AsOsZr is a metallic conductor, and has no bandgap.

Os2Sc is a metal, with no bandgap.

For OsW2, the bandgap is zero.

How wide is the bandgap in OsSi2? It's about 1.4 eV.

The accepted value for the bandgap of OsP4 is 0.4 eV.

For IrOs3, the bandgap is zero.